UO2 (Fm-3m, fluorite, for O) | experimental | interstitial migration energy 1.3 eV
Si (neutral interstitial, neutron-irradiated, phosphorus-doped, for Si, along [100], 550 K) | experimental | interstitial migration energy 0.96 eV